{"formula": "H2O (at 550 nm, ice)", "source": "lab-measured", "refractive index": 1.3}
{"formula": "CaHAsO4(H2O) (at 589 nm, haidingerite, greatest principal value)", "source": "lab-measured", "refractive index": 1.6}
{"formula": "Al2SiO5 (at 589 nm, sillimanite, greatest principal value)", "source": "lab-measured", "refractive index": 1.7}
{"formula": "SiC (at 589 nm, moissanite, in the basal plane)", "source": "lab-measured", "refractive index": 2.7}
{"formula": "SiO2 (at 580 nm, quartz)", "source": "lab-measured", "refractive index": 1.5}
{"formula": "Na2HPO4(H2O)12 (Cc, at 589 nm, monoclinic, middle principal value)", "source": "lab-measured", "refractive index": 1.4}
{"formula": "InP (near the band gap wavelength)", "source": "lab-measured", "refractive index": 3.4}
{"formula": "LiF (Fm-3m, rocksalt)", "source": "lab-measured", "refractive index": 1.4}
{"formula": "Ca2SiO4 (γ, clinker mineral, middle principal value)", "source": "lab-measured", "refractive index": 1.6}
{"formula": "Gd3Sc2Ga3O12 (Ia-3d, at 1060 nm, garnet)", "source": "lab-measured", "refractive index": 1.9}
{"formula": "CuCaSiO4(H2O)2 (at 589 nm, stringhamite, greatest principal value)", "source": "lab-measured", "refractive index": 1.7}
{"formula": "Mn3B2O6 (at 589 nm, jimboite, least principal value)", "source": "lab-measured", "refractive index": 1.8}
{"formula": "Mn9(SiO4)4(OH)2 (at 589 nm, least principal value)", "source": "lab-measured", "refractive index": 1.8}
{"formula": "Ba (at 435.8 nm, in vacuum)", "source": "lab-measured", "refractive index": 0.78}
{"formula": "NaCl (at 587.6 nm, rock salt, relative to air, 293 K)", "source": "lab-measured", "refractive index": 1.5}
{"formula": "Na6Si2O7 (at 589 nm, greatest principal value)", "source": "lab-measured", "refractive index": 1.5}
{"formula": "Be3Al2(SiO3)6 (at 589 nm, middle principal value)", "source": "lab-measured", "refractive index": 1.6}
{"formula": "ZrO2 (film, at 550 nm, deposited on substrate at 30 C)", "source": "lab-measured", "refractive index": 2}
{"formula": "CaMgSi2O6 (C2/c, at 589 nm, diopside, synthetic end-member, least principal value)", "source": "lab-measured", "refractive index": 1.7}
{"formula": "Pb5(AsO4)3Cl (at 589 nm, mimetite, along c)", "source": "lab-measured", "refractive index": 2.1}
{"formula": "Mn2NaH(SiO3)3 (at 589 nm, serandite, greatest principal value)", "source": "lab-measured", "refractive index": 1.7}
{"formula": "LiAlSi2O6 (C2/m, at 589 nm, spodumene, greatest principal value)", "source": "lab-measured", "refractive index": 1.7}
{"formula": "LiNb0.03Ta0.97O3 (at 589.3 nm, in the basal plane, 293 K)", "source": "lab-measured", "refractive index": 2.2}
{"formula": "Al0.3Ga0.7As (at 898 nm)", "source": "lab-measured", "refractive index": 3.4}